Laboratory data

| composition | Poisson's ratio, experimental |
|---|---|
| BaF2 (Fm-3m, fluorite, from stiffness constants, along [100]) | 0.31 |
| MnAs (from measured elastic constants, load and transverse strain both in basal plane, in the basal plane) | 0.19 |
| HgTe (Hill average from single-crystal stiffnesses, 290 K) | 0.35 |
| Fe (isotropic-solid value) | 0.291 |
| Ba8Cu5Ge41 (clathrate, 298 K) | 0.28 |
| GeO2 (amorphous, 77 K) | 0.19 |
| Ag (isotropic-solid value) | 0.354 |
| Si ((111) face, maximum for (111)) | 0.262 |
| BaF2 (polycrystal, cubic, 293 K) | 0.31 |
| KCoF3 (Pm-3m, cubic perovskite, Hill average of measured single-crystal elastic constants, 298 K) | 0.294 |
| SiC (ceramic, sintered with Al2O3 additive, high-purity beta-SiC powder, 298 K) | 0.15 |
| Al2O3 (ceramic, 99% Al2O3 ceramic) | 0.23 |
| KBr0.385I0.615 (Fm-3m, rock salt, Hill average of single-crystal constants, 300 K) | 0.28 |
| Al2O3 (ceramic, sintered grade, density 3.9 g/cm3) | 0.2 |
| Xe (fcc, load along [110], transverse strain along [1-10]; from measured elastic constants, along [110], 151 K) | -0.1 |
| W (typical handbook value, wrought metal, 298 K) | 0.27 |